Laboratory data

In the laboratory, NaBeSi3O7(OH) (Pnma, at 589 nm, epididymite, optically negative sample, middle principal value) shows a refractive index of 1.5.

In the laboratory, Fe2(SO4)3(H2O)9 (at 671 nm, coquimbite, along c) shows a refractive index of 1.6.

According to lab measurements, Fe2O3 (at 589 nm, haematite) has a refractive index of 3.

In the laboratory, Nd0.05Gd0.95Al3(BO3)4 (at 436.8 nm, in the basal plane) shows a refractive index of 1.8.